In the laboratory, Na3AlF6 (film, cryolite, average over film preparations) shows a refractive index of 1.35.

According to lab measurements, K8Ca(Si2O5)5 (at 589 nm, least principal value) has a refractive index of 1.537.